Measured properties

InS (orthorhombic, 298 K) | measured | density 5.2 g/cm³
ZnO (P63mc, wurtzite, bulk material) | measured | density 5.67 g/cm³